Table 6. Band gap of some solids
Material	E_g (eV)
Ta2O5	4.0
RbWTaO6	3.8